Values from experiment

formula & method & Young's modulus [GPa] \\
\hline
SiC (ceramic, hot-pressed, grade SiC-SC-1RN) & experiment & 431 \\
W (polycrystal, random grain orientation) & experiment & 393 \\
KCl & experiment & 22 \\
SiO2 (amorphous, silica glass, 296 K) & experiment & 72 \\
Ni (bulk material, approximate) & experiment & 200 \\
Be2C (Fm-3m, CaF2 type) & experiment & 314 \\
Ta0.975O0.025 (oxygen dissolved in annealed tantalum) & experiment & 194 \\
TiB2 (ceramic) & experiment & 529 \\
Y3Al5O12 (Ia-3d, garnet, 300 K) & experiment & 280 \\
C (Fd-3m, film, diamond, approximate) & experiment & 1200 \\
Fe (Im-3m, α, bcc, guide value, depends on purity and microstructure, 293 K) & experiment & 197 \\
Au (polycrystal, as cast) & experiment & 74 \\
Cu (polycrystal, commercial purity C11000, 75 K) & experiment & 117 \\
W0.97Re0.03 (polycrystal, bcc, as wrought, 293 K) & experiment & 403 \\
In (annealed) & experiment & 11 \\
NaCl (polycrystal, 98% dense) & experiment & 36 \\